Laboratory data

In the laboratory, Cs2Th3F14 (at 589 nm, greatest principal value) shows a refractive index of 1.526.
According to lab measurements, Ag3AsS3 (proustite, along c) has a refractive index of 2.711.
According to lab measurements, AgFe3(SO4)2(OH)6 (at 589 nm, argentojarosite, along c) has a refractive index of 1.785.
In the laboratory, Ca(H2PO4)2 (P-1, at 610 nm, triclinic, least principal value) shows a refractive index of 1.548.
In the laboratory, Cu2Cl(OH)3 (atacamite, green light, least principal value) shows a refractive index of 1.831.
In the laboratory, (CaO)4(Al2O3)(H2O)19 (at 589 nm, α1, along c) shows a refractive index of 1.485.
According to lab measurements, Yb3SiO5 (at 589 nm, least principal value) has a refractive index of 1.805.
In the laboratory, Ca2P2O7(H2O)5 (at 589 nm, monoclinic, middle principal value) shows a refractive index of 1.545.
In the laboratory, K2CuCl4(H2O)2 (at 589 nm, mitscherlichite, single listed value) shows a refractive index of 1.637.
In the laboratory, Te (at 589 nm) shows a refractive index of 3.07.
According to lab measurements, Na2Ca(CO3)2 (at 589 nm, nyerereite, middle principal value) has a refractive index of 1.533.
In the laboratory, TiO2 (film, within transparency range) shows a refractive index of 2.3.
According to lab measurements, Mg(BO2)(OH) (at 589 nm, szaibelyite, least principal value) has a refractive index of 1.575.
In the laboratory, Ca2BAsO4(OH)4 (at 589 nm, cahnite) shows a refractive index of 1.662.
In the laboratory, La2S3 (I-43d, γ, Th3P4-defect structure, over 1-15 um wavelength) shows a refractive index of 2.6.
According to lab measurements, CaCO3(H2O)6 (at 589 nm, ikaite, approximate, middle principal value) has a refractive index of 1.538.
According to lab measurements, TiO2 (Pbca, brookite) has a refractive index of 2.63.
According to lab measurements, Na2Ti2Si2O9 (Pbcn, at 589 nm, lorenzenite, greatest principal value) has a refractive index of 2.03.
According to lab measurements, KNO3 (at 527 nm, orthorhombic, greatest principal value) has a refractive index of 1.5135.
According to lab measurements, Na2HPO4(H2O)7 (at 671 nm, least principal value) has a refractive index of 1.4382.
According to lab measurements, CsBr (at 632.8 nm) has a refractive index of 1.694.
In the laboratory, Tl2Zn(SeO4)2(H2O)6 (at 589 nm, greatest principal value) shows a refractive index of 1.6615.
In the laboratory, ZnSe (at 5000 nm) shows a refractive index of 2.43.
According to lab measurements, CdTe (film, indicative value, depends on deposition) has a refractive index of 2.69.